Some typical values of the band gap are 3.2 eV for TlCl, 1.3 eV for Tl₂SnSe₃, 2.0 eV for Tl₂Ge₂Se₅ and 2.2 eV for Tl₃PS₄.